Measured properties

Experiment gives Sr3Al3Si13O2N21 (powder, monoclinic) a monoclinic angle β of 90 °.
Experiment gives Na(VO)(PO4) a monoclinic angle β of 115.29 °.
Experiment gives Na2CaMg(PO4)2 (brianite) a monoclinic angle β of 90.8 °.
Experiment gives NaAl3Si3O10(OH)2 (paragonite) a monoclinic angle β of 95 °.
Experiment gives Y2S3 (δ, monoclinic) a monoclinic angle β of 81.17 °.
Experiments find that Y2AlCrO6 (double perovskite) has a monoclinic angle β of 90.01 °.
Experiment gives CsAsSe3(H2O)0.5 a monoclinic angle β of 119.53 °.
Experiment gives NdO(OH) (monoclinic) a monoclinic angle β of 108.1 °.